composition, source, shear modulus [GPa]
Cu, measured, 46.2
Pb, measured, 5.59